Measured properties

[experimental] BaFe10.5Mn1.5O19 (powder, hexaferrite, 2b site, for Fe, 300 K): hyperfine field = 40 T
[experimental] Fe2O3 (hematite, for Fe, 297 K): hyperfine field = 52 T
[experimental] BaFe12O19 (powder, 12k site, for Fe, 298 K): hyperfine field = 41 T
[experimental] SrFe12O19 (4f2 site, for Fe, 298 K): hyperfine field = 52 T
[experimental] Pr2Fe17 (R-3m, Th2Zn17 type, 18f site, first of two inequivalent sextets, for Fe, 85 K): hyperfine field = 30 T
[experimental] CeCo3.6Fe0.4B (6i site, first of two environments, for Co, 4.2 K): hyperfine field = 3.4 T
[experimental] Fe5Si3 (first of two Fe sites; possibly amorphous component in milled and annealed composite, for Fe, 298 K): hyperfine field = 18 T
[experimental] TmFe4B (2d+2c sites, 0 B neighbours, for Fe, 300 K): hyperfine field = 19 T
[experimental] Fe1.80Sn0.20O3 (powder, corundum-related alpha-Fe2O3 type, larger-field sextet of two, for Fe, 600 K): hyperfine field = 36 T